When PuCl3 (hexagonal) is measured, the density is 5.708 g/cm³.
When Cr7C3 (hexagonal, X-ray density) is measured, the density is 6.92 g/cm³.